Reported measurements

InSb (F-43m, zincblende, to orthorhombic structure (P4), on loading) was studied experimentally, and its transition pressure equals 3 GPa.
As measured, Fe2O3 (Ia-3, β, to ζ-Fe2O3, 298 K) is found to have a transition pressure of 30 GPa.